Values from experiment

Si (250 K) | measured | thermal conductivity 191 W/(m K)
KAl3Si3O10(OH)2 (muscovite) | measured | thermal conductivity 2.85 W/(m K)
Cu | measured | thermal conductivity 388.12 W/(m K)
Ca3Co4O9 (polycrystal, undoped, approximate, 973 K) | measured | thermal conductivity 1.5 W/(m K)
SiC (F-43m, β) | measured | thermal conductivity 120 W/(m K)
BeO (ceramic, ceramic of 2.80 g/cm3, 298 K) | measured | thermal conductivity 159.1 W/(m K)
Pd (291 K) | measured | thermal conductivity 67.4 W/(m K)
W (room temperature or 0-100 C mean) | measured | thermal conductivity 172 W/(m K)
V (bcc, 298 K) | measured | thermal conductivity 31.4 W/(m K)
MgO (ceramic, 293 K) | measured | thermal conductivity 35 W/(m K)
Y3Al5O12 (Ia-3d, garnet, 100 K) | measured | thermal conductivity 55 W/(m K)
InAs (n-type, 2e16 cm-3 at 77 K, 80 K) | measured | thermal conductivity 170 W/(m K)